Laboratory data

NaNO3 (trigonal, 298 K) | measured | elastic constant C33 37.4 GPa
Li2B4O7 (tetragonal (4mm)) | measured | elastic constant C33 56.8 GPa
CeIrIn5 (tetragonal, 295 K) | measured | elastic constant C33 138.8 GPa
SrMoO4 (tetragonal, 298 K) | measured | elastic constant C33 104 GPa
Al2O3 (700 K) | measured | elastic constant C33 483.03 GPa
Mg1.84Fe0.16SiO4 (olivine, olivine, 92% forsterite, 298 K) | measured | elastic constant C33 235.1 GPa
SiO2 (α quartz, constant electric field) | measured | elastic constant C33 107.2 GPa
Al2O3 (trigonal) | measured | elastic constant C33 501 GPa
Mg1.8Fe0.2SiO4 (olivine, isothermal, 298 K) | measured | elastic constant C33 234.2 GPa
Al2O3 (R-3c, sapphire) | measured | elastic constant C33 492 GPa
Al2O3 (R-3c, α, 300 K) | measured | elastic constant C33 499.11 GPa
C (graphite, along c) | measured | elastic constant C33 36.5 GPa
U (α, orthorhombic) | measured | elastic constant C33 267 GPa
Fe2SiO4 (fayalite, 440 K) | measured | elastic constant C33 228.5 GPa
TiO2 (P42/mnm, rutile, 473 K) | measured | elastic constant C33 468.3 GPa
Mg2Ca (P63/mmc) | measured | elastic constant C33 65.5 GPa